Reported measurements

Task: give the experimental result for CaCO3 (at 589 nm, biaxial polymorph, middle principal value).
Answer: refractive index 1.681

Task: give the experimental result for Ca10Si5O20(H2O)6 (at 589 nm, least principal value).
Answer: refractive index 1.614

Q: What refractive index has been measured for Na0.558Ca0.442Al1.442Si2.558O8 (at 589 nm, plagioclase (andesine), low temperature modification, greatest principal value)?
A: 1.559.

Task: give the experimental result for FeO (at 589 nm, wüstite, unsubstituted end member).
Answer: refractive index 2.32